| composition | heat capacity [J/(mol K)], experimental |
|---|---|
| Si3N4 (β) | 100 |
| Cr (mean over the range, 273 to 373 K) | 23.9 |
| V (293 K) | 24.7 |
| Be (P63/mmc, hcp, 293 K) | 16.654 |
| Fe1.042Se (299.16 K) | 57 |
| Os (mean over 0-100 C, 273 to 373 K) | 24.7 |
| Cd (298 K) | 25.96 |
| K2PtCl6 (298 K) | 205.4 |
| CdBr2 (298.15 K) | 76.57 |
| PbO2 (298 K) | 64.64 |
| Rh (mean over the range, 273 to 373 K) | 25.8 |
| Cu (polycrystal, oxygen-free copper, 99.9%, 293 K) | 24.5 |
| Gd3Sc2Ga3O12 (Cr-doped) | 387.6 |
| SrCl2 (298 K) | 75.59 |
| B10H14 (298 K) | 218 |
| Hg2Cl2 (298 K) | 101.95 |